TiO2 (α-PbO2 type, high-pressure phase) by measurement -> unit cell a = 4.563 Å, b = 5.469 Å, c = 4.911 Å
EuDy2S4 (CaFe2O4 type) by measurement -> unit cell a = 11.89 Å, b = 14.269 Å